Q: What superconducting temperature has been measured for Mo6Te6I2?
A: 2.6 K.

Task: give the experimental result for YB2C2 (LaB2C2 type).
Answer: superconducting temperature 3.6 K

Q: What superconducting temperature has been measured for TaSe3 (approximate value)?
A: 2 K.

Q: What superconducting temperature has been measured for PbMo5.1S6 (upper end of transition, lower end 14.01 K; sample II)?
A: 14.51 K.